| compound | electron mobility [cm²/(V s)], experimental |
|---|---|
| In0.53Ga0.47As (n-type, doped, majority carrier, 298 K) | 7000 |
| Si (highest mobility, 300 K) | 1500 |
| InAs0.98Sb0.02 (3e+16 carriers per cm³, 77 K) | 33000 |
| In2O3 (film, 7.2e+20 carriers per cm³, Sn-doped, 5 wt.% dopant in source pellet, deposited at 100 C, Hall) | 33 |
| Al0.7Ga0.3N (1e+19 carriers per cm³, n-type, heavily Si-doped (6e19 cm-3), approximate value) | 25 |
| Mg2Si0.4Sn0.6 (polycrystal, 2.4e+20 carriers per cm³, n-type, Bi-doped x=0.025, Mg 2.12, 298 K) | 51 |
| CdS (film, 2e+19 carriers per cm³, Cl-doped, H2-annealed 200 C 120 min, Hall, 298 K) | 9 |
| SnO2 (film, 1e+18 carriers per cm³, Sb-doped, approximate value, pulsed laser deposited, Hall) | 5 |
| Ga2O3 (8.9e+17 carriers per cm³, β, optical mobility from plasma broadening, taking m*=0.28; n-type, unintentionally doped, along a) | 37 |
| Si (lightly doped, approximate, read from a graph, 298 K) | 1400 |
| C36Cs (average carrier mobility, donor graphite intercalation compound, in the basal plane, 77 K) | 1800 |
| ZnO (film, 6.7e+20 carriers per cm³, Al-doped, n-type, Hall) | 17.6 |